Laboratory data

compound & method & Néel temperature [K] \\
\hline
NdFeO3 (orthoferrite) & experiment & 687 \\
(NH3)Rb3C60 (powder) & experiment & 58 \\
Mn0.7Ni0.3 & experiment & 400 \\
GdBa2Cu3O7 (from susceptibility peak in superconducting state, Gd ordering suggested) & experiment & 2.3 \\
GdFeO3 (orthorhombic perovskite) & experiment & 657 \\
Pt(NH3)4CuCl4 & experiment & 0.5 \\
BiFeO3 (R3c, rhombohedrally distorted perovskite, bulk, approximate) & experiment & 643 \\
Tb0.6Y0.4 (extrapolated to 1 bar from high-pressure data) & experiment & 168 \\
LiCr0.6Fe0.4O2 (approximate) & experiment & 50 \\
Er (sinusoidal antiferromagnet below) & experiment & 85 \\
SmFeO3 (orthoferrite, canted antiferromagnet, printed as Tc) & experiment & 674 \\
MnI2 (hexagonal) & experiment & 3.4 \\
Mn0.34Pd0.66 & experiment & 290 \\
MnN (tetragonally distorted NaCl-type) & experiment & 650 \\
BiFeO3 (perovskite, G-type with cycloidal modulation) & experiment & 643 \\
FeF2 (tetragonal) & experiment & 78.3 \\
Pr2CuO4 & experiment & 255 \\
Nd0.75Bi0.25MnO3 (Pnma, orthorhombic perovskite, from maximum of dχ'/dT; competing weak ferromagnetism) & experiment & 64 \\
ZnFe2O4 (Fd-3m, spinel, approximate) & experiment & 10 \\
FeF2 (P42/mnm, rutile) & experiment & 78.4 \\
Cs2CuCl4 & experiment & 0.62 \\
Pb2Sr2TbCu3O8 (powder, Tb ordering) & experiment & 5.3 \\
Fe0.65Al0.35 (approximate) & experiment & 43 \\
La0.5Sr1.5MnO4 (layered perovskite, charge/orbital ordering at 217 K) & experiment & 110 \\
UPt3 (weak small-moment antiferromagnetism, not seen by muSR) & experiment & 6 \\
CoO (Fm-3m, CoO(I), NaCl structure) & experiment & 288 \\
FeF2 (P42/mnm, rutile) & experiment & 78.35 \\
CaLaFeO4 (K2NiF4 type) & experiment & 370 \\
CsCoBr3 (upper of two transitions) & experiment & 28 \\
NiO (doped with 0.9% Li) & experiment & 521.2 \\
MnUO4 (Imma, orthorhombic) & experiment & 12 \\
FeBO3 (R-3c, calcite type, canted antiferromagnet (weak ferromagnet)) & experiment & 350 \\